Measured properties

Tl (pure, 273 K) by measurement -> thermal conductivity 50.2 W/(m K)
CrB2 (ceramic, hexagonal, 298 K) by measurement -> thermal conductivity 20.5 W/(m K)
NaAlSi2O6 (jadeite, natural, 298 K) by measurement -> thermal conductivity 4.6 W/(m K)
Cd (pure, redistilled, cast, 173 K) by measurement -> thermal conductivity 96.7 W/(m K)
Cu13.5Sb4S12Se (I-43m, tetrahedrite, total, p-type, nominal composition, 720 K) by measurement -> thermal conductivity 0.8 W/(m K)
Si3N4 (ceramic) by measurement -> thermal conductivity 70 W/(m K)
UO2 (ceramic, corrected to zero porosity, 673 K) by measurement -> thermal conductivity 5.77 W/(m K)
Cu (rounded engineering mean value, 293 K) by measurement -> thermal conductivity 383.8 W/(m K)